Laboratory data

Al2O3 (trigonal (-3m)) | experimental | elastic constant C12 164 GPa
KF (240 K) | experimental | elastic constant C12 15.78 GPa
Mg2SiO4 (forsterite, 1700 K) | experimental | elastic constant C12 51 GPa
Ni2MnGa (Fm-3m, L2_1 austenite, near-stoichiometric, 300 K) | experimental | elastic constant C12 143 GPa